Laboratory data

## K
Lab-measured results
work function: 2.137 eV

## Al (mean of literature values)
Lab-measured results
work function: 4.2 eV

## W ((011) face)
Lab-measured results
work function: 5.09 eV

## Mg (W0 in W = W0 + alpha T, extrapolated to 0 K)
Lab-measured results
work function: 3.6 eV